As measured, Nb2AlC (along a) is found to have a linear thermal expansion coefficient of 8.8 10⁻⁶/K. NiTi (martensite phase) was studied experimentally, and its linear thermal expansion coefficient equals 6.6 10⁻⁶/K. As measured, InN (along c) is found to have a linear thermal expansion coefficient of 2.9 10⁻⁶/K. VC (293 to 2073 K) was studied experimentally, and its linear thermal expansion coefficient equals 6.7 10⁻⁶/K. Yb0.2Cr1.8(MoO4)3 (orthorhombic Sc2(WO4)3 type, along c, 523 to 1073 K) was studied experimentally, and its linear thermal expansion coefficient equals -0.55 10⁻⁶/K. As measured, ZrC (773 K) is found to have a linear thermal expansion coefficient of 6.6 10⁻⁶/K. As measured, LiCaAlF6 (along a) is found to have a linear thermal expansion coefficient of 22 10⁻⁶/K. Al2O3 (ceramic, 99% alumina, 298 to 673 K) was studied experimentally, and its linear thermal expansion coefficient equals 7 10⁻⁶/K. Y2(MoO4)3 (orthorhombic, along b, 298 to 1073 K) was studied experimentally, and its linear thermal expansion coefficient equals -6.6 10⁻⁶/K. As measured, CaSiO3 (β, 298 to 973 K) is found to have a linear thermal expansion coefficient of 5.9 10⁻⁶/K. BaZr4P6O24 (average coefficient, in the basal plane) was studied experimentally, and its linear thermal expansion coefficient equals 3.8 10⁻⁶/K. As measured, K (273 to 373 K) is found to have a linear thermal expansion coefficient of 84 10⁻⁶/K. As measured, NaAl11O17 (P63/mmc, β-alumina, Na2O-rich, 6.2-6.8% Na2O, along c) is found to have a linear thermal expansion coefficient of 5.7 10⁻⁶/K. Ta (202 K) was studied experimentally, and its linear thermal expansion coefficient equals 6.2 10⁻⁶/K. As measured, (ZrO2)0.97(Y2O3)0.03 (P42/nmc, tetragonal, along c, 298 to 1073 K) is found to have a linear thermal expansion coefficient of 12 10⁻⁶/K. As measured, KI (873 K) is found to have a linear thermal expansion coefficient of 72 10⁻⁶/K. NiO (Fm-3m, NaCl type, mean coefficient on heating, labelled alpha-1000) was studied experimentally, and its linear thermal expansion coefficient equals 14 10⁻⁶/K. Ca0.5Hf2(PO4)3 (powder, NZP type, along c, 298 to 1273 K) was studied experimentally, and its linear thermal expansion coefficient equals 7.5 10⁻⁶/K. Al (wire) was studied experimentally, and its linear thermal expansion coefficient equals 22 10⁻⁶/K. As measured, Al2O3 (reinforcement particles) is found to have a linear thermal expansion coefficient of 7 10⁻⁶/K. MgTi2O5 (pseudobrookite, Cmcm setting, along c, 293 to 1293 K) was studied experimentally, and its linear thermal expansion coefficient equals 16 10⁻⁶/K. Si was studied experimentally, and its linear thermal expansion coefficient equals 3 10⁻⁶/K. As measured, AlPO4 (quartz type, 873 to 1573 K) is found to have a linear thermal expansion coefficient of -7.6 10⁻⁶/K. As measured, Sn (100 K) is found to have a linear thermal expansion coefficient of 16 10⁻⁶/K.